Sm2Fe17N2.3 | experimental | Curie temperature 743 K
Co70.3Fe4.7Si15B10 (amorphous, melt-quenched ribbon, field annealed) | experimental | Curie temperature 710 K
Nd0.5Sr0.5MnO3 (approximate; charge-ordered below about 160 K) | experimental | Curie temperature 250 K
La1.2Sr1.8Mn2O7 (polycrystal, approximate, onset of ferromagnetic and/or canted antiferromagnetic order) | experimental | Curie temperature 130 K
Rb(Zn0.80Li0.15Mn0.05)4As3 (P4/mmm, polycrystal, nominal composition, approximate, from M(T) at 500 Oe) | experimental | Curie temperature 25 K
Ni (Fm-3m, fcc) | experimental | Curie temperature 632 K
Co2TiAl | experimental | Curie temperature 138 K
Y2BiFe5O12 | experimental | Curie temperature 591 K
Mn0.95Fe2.05O4 | experimental | Curie temperature 571 K
Tb0.2Dy0.8Al2 (in 19 kOe field) | experimental | Curie temperature 80 K
Sm0.6Sr0.4MnO3 (minimum of dχ/dT at 8 kHz; ferromagnetic clusters in magnetically inhomogeneous sample) | experimental | Curie temperature 112 K
Gd2.8S4 | experimental | Curie temperature 58 K
La0.56Pb0.44MnO3 (second of two determination methods) | experimental | Curie temperature 350 K
MgFe2O4 (Fd-3m, ceramic, spinel, slowly cooled (annealed)) | experimental | Curie temperature 653 K
U3As4 (I-43d, Th3P4 structure) | experimental | Curie temperature 198 K
Ni85.6Co0.5Fe10.0Cr3.9 (polycrystal) | experimental | Curie temperature 624 K